Laboratory data

As measured, WC (298 to 1073 K) is found to have a linear thermal expansion coefficient of 6.2 10⁻⁶/K.
Be2C (mean from room temperature to an upper limit between 540 and 980 C) was studied experimentally, and its linear thermal expansion coefficient equals 10 10⁻⁶/K.
As measured, W (373 K) is found to have a linear thermal expansion coefficient of 4.5 10⁻⁶/K.
As measured, SiO2 (amorphous, film, ion-beam sputtered, annealed at 150 C) is found to have a linear thermal expansion coefficient of 0.635 10⁻⁶/K.
As measured, U (α, along a, 293 to 773 K) is found to have a linear thermal expansion coefficient of 32.9 10⁻⁶/K.
As measured, SiC is found to have a linear thermal expansion coefficient of 4.5 10⁻⁶/K.
As measured, Tb (hcp, 298 to 1273 K) is found to have a linear thermal expansion coefficient of 11.7 10⁻⁶/K.
As measured, Mo (bcc, 294 K) is found to have a linear thermal expansion coefficient of 5.49 10⁻⁶/K.
As measured, Al2O3 (ceramic, with 2% Y2O3, 92.5% dense, 298 to 1473 K) is found to have a linear thermal expansion coefficient of 9 10⁻⁶/K.
Os (along a, 800 K) was studied experimentally, and its linear thermal expansion coefficient equals 5.7 10⁻⁶/K.
As measured, Os (hexagonal, 298 K) is found to have a linear thermal expansion coefficient of 4.6 10⁻⁶/K.
As measured, Nb (573 K) is found to have a linear thermal expansion coefficient of 7.38 10⁻⁶/K.
Be (polycrystal, hot-pressed mirror blank) was studied experimentally, and its linear thermal expansion coefficient equals 11.4 10⁻⁶/K.
As measured, Mn3O4 (spinel, mean value) is found to have a linear thermal expansion coefficient of 8.8 10⁻⁶/K.
As measured, Y0.8Ca0.2Cr0.85Ni0.15O3 (ceramic, oxygen nonstoichiometric) is found to have a linear thermal expansion coefficient of 11.5 10⁻⁶/K.
Cu (approximate, 293 K) was studied experimentally, and its linear thermal expansion coefficient equals 17 10⁻⁶/K.
As measured, La (averaged over directions, 1000 K) is found to have a linear thermal expansion coefficient of 12.1 10⁻⁶/K.
Se (amorphous, 273 to 294 K) was studied experimentally, and its linear thermal expansion coefficient equals 48.7 10⁻⁶/K.
Lu2W3O12 (average, 400 to 900 K) was studied experimentally, and its linear thermal expansion coefficient equals -6.8 10⁻⁶/K.
As measured, Si3N4 (ceramic, dense ceramic, bulk density 3.31 g/cm3) is found to have a linear thermal expansion coefficient of 3 10⁻⁶/K.
Al2O3 (R-3c, ceramic, α, 99.9% pure, grain size 15-45 um, 298 to 773 K) was studied experimentally, and its linear thermal expansion coefficient equals 7.4 10⁻⁶/K.
(ZrO2)0.98(Y2O3)0.02 (P42/nmc, tetragonal, along c, 298 to 873 K) was studied experimentally, and its linear thermal expansion coefficient equals 10.54 10⁻⁶/K.
YBa2Cu3O7 (along c, 298 to 873 K) was studied experimentally, and its linear thermal expansion coefficient equals 25 10⁻⁶/K.
Al (373 to 673 K) was studied experimentally, and its linear thermal expansion coefficient equals 26.41 10⁻⁶/K.